composition & method & work function [eV] \\
\hline
V2O3 (film, polycrystalline thin film) & experiment & 4.9 \\
Yb2O3 (effective work function at T, 1850 K) & experiment & 3.3 \\
SnO2 (film, 5% Mg-doped, spin-coated) & experiment & 5.5 \\
Ca & experiment & 2.8 \\
Cd (average over several experimental determinations) & experiment & 4.1 \\
Rh & experiment & 4.7 \\
Cu (Fm-3m, (111) face, fcc) & experiment & 5 \\
Ir ((110) face, recommended literature value) & experiment & 5.4 \\